Ga2O3 (film, β, approximate, nanocrystalline RF-sputtered film, deposited above 500 C) | experimental | nanoindentation hardness 20 GPa
Ti50Ni25Cu25 (Pm-3m, polycrystal, B2, nanocrystalline, grain size 60-70 nm, amorphous alloy annealed at 450 C, maximum value) | experimental | nanoindentation hardness 6.5 GPa